When RbCl is measured, the transition pressure is 5.3 kbar. Researchers measured KBr (Fm-3m, B1, to B2 structure) and found that its transition pressure is 17.2 kbar. When Fe (under shock loading) is measured, the transition pressure is 130 kbar. When V2O3 (low-temperature antiferromagnetic insulating, to metallic corundum phase, low-temperature limit) is measured, the transition pressure is 24 kbar. Researchers measured CaCO3 (R-3c, calcite, to aragonite, 473 K) and found that its transition pressure is 5 kbar. When PbO2 (β, to orthorhombic high-pressure phase, 298 K) is measured, the transition pressure is 10 kbar. Researchers measured CeAl2 (Fd-3m, MgCu2 type, to isostructural intermediate-valent state, approximate, 300 K) and found that its transition pressure is 65 kbar. Researchers measured AgNO3 (II, to unidentified phase) and found that its transition pressure is 21.2 kbar. Researchers measured K2SnBr6 (monoclinic, approximate; to denser high-pressure phase) and found that its transition pressure is 19 kbar. Researchers measured Ca3Ru2O7 (antiferromagnetic insulating, to orbital-degenerate metallic phase, approximate, T near 0 K) and found that its transition pressure is 55 kbar. When La (Fm-3m, fcc, to isostructural fcc phase, at low temperature) is measured, the transition pressure is 53 kbar. Researchers measured Ce (Fm-3m, γ (fcc), to α-Ce (collapsed fcc), approximate value, 298 K) and found that its transition pressure is 7 kbar. Researchers measured NiSO4 (VIII, to NiSO4 IX, read from phase diagram, 623 K) and found that its transition pressure is 130 kbar. Researchers measured Si (Fd-3m, diamond, to metallic β-Sn structure, approximate) and found that its transition pressure is 125 kbar. Researchers measured Fe (α, bcc, to non-magnetic hexagonal phase) and found that its transition pressure is 130 kbar. When Fe (Im-3m, α (bcc), to hcp (ε); onset on loading, completes above 170 kbar, 298 K) is measured, the transition pressure is 130 kbar.